What is the band gap of Zn0.5Mg0.5Ga2O4? It is 4.75 eV.

Copper magnesium tin sulfide (Cu2MgSnS4) is a semiconductor with a band gap of 1.6 eV.